Laboratory data

Task: give the experimental result for MgSiO3 (perovskite, to post-perovskite, above 2500 K, Pt and Ar pressure standards).
Answer: transition pressure 144 GPa